## Mn2.85Ga1.15 (I4/mmm, D0_22, resultant of sublattice moments)
Experimental results
saturation moment per atom: 0.1 μB

## Co23Hf6 (Fm-3m, Th6Mn23 type)
Experimental results
saturation moment per atom: 0.523 μB

## Mg1.5FeTi0.5O4 (Fd-3m, polycrystal, spinel, quenched from 900 C)
Experimental results
saturation moment per atom: 0.106 μB

## Er2Co13Fe4 (P63/mmc, Th2Ni17 type, 4.2 K)
Experimental results
saturation moment per atom: 0.7763 μB

## HoFe10Si2 (I4/mmm, ThMn12 type, 4.2 K)
Experimental results
saturation moment per atom: 0.7 μB

## Sm2Co14BH3.6 (P42/mnm)
Experimental results
saturation moment per atom: 0.903 μB

## Cu2MnIn (Heusler)
Experimental results
saturation moment per atom: 0.9 μB

## Cr0.3Ni0.4Fe2.3O4 (from saturation magnetisation at 10 K, 10 K)
Experimental results
saturation moment per atom: 0.373 μB

## Fe (Im-3m, bcc, derived from saturation magnetisation)
Experimental results
saturation moment per atom: 2.18 μB

## NdFe10Cr2 (I4/mmm, ThMn12 type, 77 K)
Experimental results
saturation moment per atom: 1.52 μB

## Fe (derived from saturation magnetization and unit-cell volume)
Experimental results
saturation moment per atom: 2.17 μB

## Co2FeSi (Fm-3m, L2_1, 298 K)
Experimental results
saturation moment per atom: 1.373 μB

## Co2HfGa (Fm-3m, L2_1)
Experimental results
saturation moment per atom: 0.135 μB

## GdY5Fe23 (Fm-3m, powder, Th6Mn23 type, 4.2 K)
Experimental results
saturation moment per atom: 1.36 μB

## TbFe10Si2 (I4/mmm, ThMn12 type, 4.2 K)
Experimental results
saturation moment per atom: 0.738 μB

## Y2Ni6.7
Experimental results
saturation moment per atom: 0.0601 μB